Reported measurements

compound	breakdown field (measured) [MV/cm]
KAl2(AlSi3O10)(OH)2 (muscovite, 0.025 mm thick sheet)	1.6
Al2O3 (amorphous, film, solution-processed AlxOy film annealed at 350 °C, in capacitor, may contain residual hydroxide)	2.79
SiC	3
SiO2 (amorphous, film, LPCVD from SiH4+O2 at 450 C, contains H)	8
NaI (optical-frequency field of CO2 laser, not d.c.)	0.79
Si3N4 (amorphous, film, approximate, LPCVD-deposited)	10
SiC (6H, maximum reported value, 300 K)	5
RbCl (along [100], 300 K)	0.7